Measured properties

AlP (F-43m, sphalerite, approximate, under equilibrium phosphorus vapor pressure) by measurement -> melting point 2820 K
Pb (fcc) by measurement -> melting point 601 K
Cs (Im-3m, bcc) by measurement -> melting point 302 K
P2O5 by measurement -> melting point 850 K
Ga2Te3 by measurement -> melting point 1070 K
UO2 (unirradiated, stoichiometric) by measurement -> melting point 3120 K
Al (approximate) by measurement -> melting point 930 K
Fe (ingot iron, 99.9+%) by measurement -> melting point 1810 K
Rn (cubic closest-packed) by measurement -> melting point 202 K
CoKP3O9 by measurement -> melting point 1070 K
CdAs2 (I4122, tetragonal) by measurement -> melting point 894 K
Rb3Sb (cubic) by measurement -> melting point 1010 K
Si (diamond) by measurement -> melting point 1690 K
SnCl4 by measurement -> melting point 240 K
HfC (Fm-3m, rock salt (B1), maximum over the carbon-deficient composition range) by measurement -> melting point 4200 K
Mn3(PO4)2 (P21/c, β', approximate, in argon) by measurement -> melting point 1370 K
Si0.5Ge0.5 (approximate solidus, melts to solid plus liquid) by measurement -> melting point 1380 K
LiH (decomposes near melting point) by measurement -> melting point 959 K
SiC (α) by measurement -> melting point 3070 K
Ta2N (hexagonal, uncertain owing to nitrogen loss) by measurement -> melting point 3220 K
NbC (Fm-3m, NaCl structure) by measurement -> melting point 3770 K
PbCl4 by measurement -> melting point 258 K
Ti (β) by measurement -> melting point 1960 K
CaFe2O4 by measurement -> melting point 1510 K